{"formula": "Cu2(PO4)OH (mean over PO4 tetrahedra, for P-O)", "source": "experimental", "bond length [Å]": 1.5}
{"formula": "HoOBr (to four Br in same layer, for Ho-Br)", "source": "experimental", "bond length [Å]": 3.2}
{"formula": "NH4I (for N-H)", "source": "experimental", "bond length [Å]": 1.1}
{"formula": "SiO2 (cristobalite, tetrahedral metal coordination, for Si-O)", "source": "experimental", "bond length [Å]": 1.6}
{"formula": "Ho (P63/mmc, hcp, for Ho-Ho, 298 K)", "source": "experimental", "bond length [Å]": 3.5}
{"formula": "BiVO4 (pucherite, shortest of several distances, for Bi-O)", "source": "experimental", "bond length [Å]": 2.2}
{"formula": "Cd(PO3)2 (P212121, β, mean over 6-coordinate Cd site, for Cd-O)", "source": "experimental", "bond length [Å]": 2.3}
{"formula": "Hg2.86AsF6 (for Hg-Hg)", "source": "experimental", "bond length [Å]": 2.6}
{"formula": "FeSO4(H2O) (shortest metal-oxygen distance in octahedron, for Fe-O)", "source": "experimental", "bond length [Å]": 2}
{"formula": "HgSb4S8 (livingstonite, for S-S)", "source": "experimental", "bond length [Å]": 2.1}
{"formula": "YbH2P3O10 (C2, average, 6-coordinate Yb, for Yb-O)", "source": "experimental", "bond length [Å]": 2.2}
{"formula": "Mg2Al2SiO5(OH)4 (amesite, mean of four bonds, tetrahedral Al site T2, for Al-O)", "source": "experimental", "bond length [Å]": 1.7}
{"formula": "HfTe5 (Cmcm, Te(III) site, for Hf-Te)", "source": "experimental", "bond length [Å]": 3}
{"formula": "ThPt4Ge12 (Im-3, filled skutterudite, for Th-Ge)", "source": "experimental", "bond length [Å]": 3.3}
{"formula": "GePtSe (Pca21, for Ge-Se)", "source": "experimental", "bond length [Å]": 2.5}
{"formula": "Eu2SiO4 (P21/c, monoclinic low-temperature form, β-Ca2SiO4 type, mean in SiO4 tetrahedron, for Si-O)", "source": "experimental", "bond length [Å]": 1.6}